Reported measurements

According to lab measurements, AgGaSnSe4 has a band gap of 1.7 eV.